{"formula": "NaCo2O4 (γ, approximate, Na content 1.0-1.2 by EDX, in the basal plane, 300 K)", "source": "experimental", "resistivity [μΩ cm]": 300}